Laboratory data

As measured, Fe (α, for S, 1023 to 1173 K) is found to have an activation energy of diffusion of 2.1248 eV. As measured, Ni (low-temperature regime, from jump frequencies in dilute Ni alloys, for T, 125 to 160 K) is found to have an activation energy of diffusion of 0.4 eV. As measured, Nb (bcc, activation enthalpy of Snoek relaxation, interstitial solute jumps, for N) is found to have an activation energy of diffusion of 1.57 eV. As measured, Al2O3 (for O, 1873 to 2053 K) is found to have an activation energy of diffusion of 6.6 eV. Si (mean of several published measurements, for Tl) was studied experimentally, and its activation energy of diffusion equals 3.8 eV. As measured, ZnO (substitutional In, ion-implanted, effective migration energy, for In) is found to have an activation energy of diffusion of 1.52 eV. As measured, Al (for Si) is found to have an activation energy of diffusion of 1.3235 eV. CdTe (for Au) was studied experimentally, and its activation energy of diffusion equals 2 eV. As measured, NaCl (intrinsic region, for Na) is found to have an activation energy of diffusion of 2.04 eV. Si (for P) was studied experimentally, and its activation energy of diffusion equals 3.7 eV. As measured, ZnO (substitutional (aligned) In, ion implanted, for In, along c, 1123 to 1323 K) is found to have an activation energy of diffusion of 1.42 eV. Ti3Al (α2, Ti-(25-35) at.% Al, for Ti) was studied experimentally, and its activation energy of diffusion equals 2.99 eV. As measured, InAs (for In, 1013 to 1173 K) is found to have an activation energy of diffusion of 4 eV. Tl (cubic, for Tl) was studied experimentally, and its activation energy of diffusion equals 0.87 eV. As measured, Fe (fcc, for Fe) is found to have an activation energy of diffusion of 2.8924 eV. As measured, SiO2 (amorphous, film, Sb2O5 vapor source, O2+N2 ambient, for Sb) is found to have an activation energy of diffusion of 8.75 eV.